Measured properties

[experimental] Cu (approximate value): melting point = 1080 °C
[experimental] HgEuGeSe4 (orthorhombic, congruent): melting point = 764 °C